Laboratory data

HfC (fcc) was studied experimentally, and its resistivity equals 37 μΩ cm.

Au0.88Al0.12 (disordered, quenched from 450 C) was studied experimentally, and its resistivity equals 20.3 μΩ cm.

As measured, W (conductivity, approximate, 293 K) is found to have a resistivity of 5.56 μΩ cm.

Ni0.86Fe0.14 (film, approximate, varies with thickness and deposition, 293 K) was studied experimentally, and its resistivity equals 15 μΩ cm.

As measured, Zn (listed as dc conductivity, 298 K) is found to have a resistivity of 5.99 μΩ cm.

Pu0.934Ga0.066 (δ, 298 K) was studied experimentally, and its resistivity equals 113 μΩ cm.

As measured, Ga (273 K) is found to have a resistivity of 14 μΩ cm.

W (conductivity, 298 K) was studied experimentally, and its resistivity equals 5.56 μΩ cm.

As measured, W (298 K) is found to have a resistivity of 4.9 μΩ cm.

As measured, Al64Cu20Ru15Si1 (quasicrystal, 298 K) is found to have a resistivity of 2560 μΩ cm.

Mg (P63/mmc, hcp, 273 K) was studied experimentally, and its resistivity equals 4.42 μΩ cm.

As measured, Pd (fcc, 298 K) is found to have a resistivity of 10.2 μΩ cm.